Researchers measured Cr(NH3)6FeF6 (for Cr-N) and found that its bond length is 2.073 Å. When SiC (P63mc, 6H, three shorter bonds, for Si-C) is measured, the bond length is 1.886 Å. When TiO2 (P42/mnm, rutile, four shorter bonds of octahedron, for Ti-O) is measured, the bond length is 1.95 Å. Researchers measured SmOF (CaF2 type, for Sm-(O,F)) and found that its bond length is 2.39 Å. Researchers measured NaMnSb (P4/nmm, Cu2Sb type, for Na-Sb) and found that its bond length is 3.26 Å. Researchers measured BaTiO3 (tetragonal, shortest of the Ti-O bonds, for Ti-O, along c) and found that its bond length is 1.8 Å. When S (rhombohedral, within S6 rings, for S-S) is measured, the bond length is 2.057 Å. Researchers measured NaMo4O6 (tetragonal, average of 13 intrachain bonds, for Mo-Mo) and found that its bond length is 2.796 Å. Researchers measured CuO (C2/c, powder, tenorite, for Cu-O, 11 K) and found that its bond length is 1.951 Å. When MoCl3 (Mo-Mo pair in edge-sharing octahedra, for Mo-Mo) is measured, the bond length is 2.76 Å. When ThTi2O6 (C2/c, α, synthetic, flux method, for Th-O) is measured, the bond length is 2.28 Å. When Na2Ru(NO)(OH)(NO2)4 (within nitrosyl ligand, for N-O) is measured, the bond length is 1.127 Å. When K2ZrF6 (bridging F, for Zr-F) is measured, the bond length is 2.231 Å. When SnS2 (CdX2 type, for Sn-S) is measured, the bond length is 2.564 Å. When KH2PO4 (high-temperature tetragonal, for P-O, 132 K) is measured, the bond length is 1.538 Å. When Zn2SnO4 (Fd-3m, spinel, for Zn-O) is measured, the bond length is 2.03 Å. When Ca5Si6O16(OH)2 (clinotobermorite 9 A, MDO2 polytype, average over silicate tetrahedra, refined structure, for Si-O) is measured, the bond length is 1.627 Å. When VF5 (four shorter of six M-F distances in octahedron, for V-F) is measured, the bond length is 1.69 Å. Researchers measured PuSi2 (I41/amd, ThSi2 type, for Pu-Si) and found that its bond length is 3.03 Å. When DyBr3 (for Dy-Br) is measured, the bond length is 2.836 Å. Researchers measured ZnF2(Pb5(CrO4)3SiO4)2 (P-1, hemihedrite, Cr(2)-O(8), for Cr-O) and found that its bond length is 1.68 Å. When MnF3 (monoclinic, longest of three Mn-F pairs, Jahn-Teller distorted octahedron, for Mn-F) is measured, the bond length is 2.09 Å. When C (P63/mmc, graphite, within the layer, for C-C) is measured, the bond length is 1.42 Å. When BrF4Sb2F11 (monoclinic, axial F in BrF4 cation, for Br-F) is measured, the bond length is 1.855 Å. When SrSi2 (I41/amd, α-ThSi2 type, high-pressure high-temperature synthesised form, for Sr-Si) is measured, the bond length is 3.17 Å. Researchers measured SiO2 (amorphous, fused silica, for Si-O) and found that its bond length is 1.62 Å. When KFeF3 (mean M-X distance, for Fe-F) is measured, the bond length is 2.06 Å. Researchers measured SiO2 (Cc, α-tridymite, Si6 site, mean over SiO4 tetrahedron, for Si-O) and found that its bond length is 1.588 Å. When Cu(OH)Cl (P21/c, monoclinic, shortest Cu-Cl distance, for Cu-Cl) is measured, the bond length is 2.3 Å. When LaOF (fluorite structure, metal to anion, O and F not distinguished, for La-O/F) is measured, the bond length is 2.49 Å. When V2O3 (C2/c, monoclinic, shortest V-V, across shared octahedral face, antiferromagnetic insulating phase, for V-V, 125 K) is measured, the bond length is 2.75 Å. When KMg3AlSi3O10(OH)2 (phlogopite, mean, 6-coordinated K, for K-O) is measured, the bond length is 2.987 Å.